Reported measurements

| formula | melting point [K], experimental |
|---|---|
| Bi2Se3 | 995 |
| W (Im-3m, bcc) | 3650 |
| Lu | 1939 |
| Sb2S3 (black, orthorhombic) | 823 |
| Ca3Al10O18 (orthorhombic, approximate) | 1995 |
| TiSi2 (orthorhombic) | 1811 |
| VSi2 | 1929 |
| WO3 | 1748 |
| HoZn2 | 1332 |
| Ca (β) | 1123 |
| Th(NO3)4(H2O)6 (incongruent) | 384.45 |
| Cd0.55Mn0.45Te (F-43m, zincblende) | 1343 |
| ThO2 (cubic, most frequently reported value) | 3572 |
| CdIn2S4 (melting or solidus temperature) | 1378 |
| PF2Cl | 108.2 |
| AlN (approximate, uncorrected, under moderate nitrogen pressure) | 3100 |
| Kr (fcc) | 115.9 |
| PrB6 (congruent) | 2883 |
| Mn2O7 | 279.05 |
| TiN | 3205 |
| SiO2 (silica sand) | 1988 |
| NbN | 2570 |
| P3N3F6 (cyclic trimer) | 299 |
| H2SO4 | 283.51 |